Reported measurements

CaO (Fm-3m, NaCl type) | experimental | band gap 7.0 eV
Li1.58Ag0.42ZnSnS4 (orthorhombic) | experimental | band gap 2.37 eV
PbI2 (298 K) | experimental | band gap 2.32 eV
P (violet-P11, EELS) | experimental | band gap 2.1 eV
Ga2O3 (β, approximate) | experimental | band gap 4.7 eV
WSe2 (layer-type) | experimental | band gap 1.2 eV
Fe2O3 (γ) | experimental | band gap 2.03 eV
P (black phosphorus, direct) | experimental | band gap 0.3 eV
Si (77 K) | experimental | band gap 1.15 eV
Cu2CdGeSe4 (I-42m, α, stannite type) | experimental | band gap 1.2 eV
SnSe (orthorhombic distorted rock-salt, indirect, 300 K) | experimental | band gap 0.9 eV
B2S3 | experimental | band gap 3.7 eV
SiC (P63mc, 6H) | experimental | band gap 2.96 eV
Bi2Te3 (tetradymite-type, 300 K) | experimental | band gap 0.13 eV
ZnSnAs2 | experimental | band gap 0.7 eV
MoTe2 (P63/mmc, 2H, indirect, bulk) | experimental | band gap 1.0 eV